Experimental results

composition & method & formation enthalpy [kJ/mol] \\
\hline
MgAl2O4 (Fd-3m, spinel, 298 K) & experiment & -2288 \\
TaCl5 & experiment & -856 \\
ZrSiO4 (298 K) & experiment & -2034.7 \\
KBr (298 K) & experiment & -394 \\
CuSO4 (298 K) & experiment & -769.86 \\
Mo3Si (cubic, 298 K) & experiment & -116.3 \\
MgSiO3 (Mg-perovskite, 298 K) & experiment & -1457 \\
LiIO3 (298 K) & experiment & -503 \\
NH4Br (solid, 298 K) & experiment & -270.3 \\
PtBr2 (298 K) & experiment & -65.48 \\
CeO2 (Fm-3m, C1 type, fluorite, 298 K) & experiment & -1089 \\
AlI3 (298 K) & experiment & -311.3 \\
FeS & experiment & -98.64 \\
Ca2MgSi2O7 (akermanite, 298.15 K) & experiment & -3878.3 \\
CrI3 (298 K) & experiment & -200 \\
OsO4 (white, 298 K) & experiment & -385.8 \\